Reported measurements

Measurements on CdTe (Cd-saturated, for Fe) yield a diffusion prefactor D0 of 1.16e-05 cm²/s.